[experimental] Mo0.38Re0.62 (film, σ, highest value, sputtered on sapphire at 1250 C): superconducting temperature = 14.6 K
[experimental] Tl2Ba2CuO6 (Tl2201): superconducting temperature = 80 K